Experiment gives Y3Al5O12 (garnet) a linear thermal expansion coefficient of 6.1 10⁻⁶/K.
Experiment gives C (diamond, 298 K) a linear thermal expansion coefficient of 1.06 10⁻⁶/K.
Experiment gives Tc (P63/mmc, hcp, 298 K) a linear thermal expansion coefficient of 8.2 10⁻⁶/K.
Experiments find that LaB6 (300 K) has a linear thermal expansion coefficient of 6 10⁻⁶/K.
Experiments find that Ge (150 K) has a linear thermal expansion coefficient of 4.12 10⁻⁶/K.
Experiment gives Fe (Im-3m, bcc (δ), 1665 to 1809 K) a linear thermal expansion coefficient of 16.5 10⁻⁶/K.
Experiments find that LiNbO3 (along a, 297 to 1073 K) has a linear thermal expansion coefficient of 16.7 10⁻⁶/K.
Experiment gives ZrO2 (P21/c, baddeleyite, mean coefficient on heating, labelled alpha-1000; bulk linear, not along one axis) a linear thermal expansion coefficient of 8 10⁻⁶/K.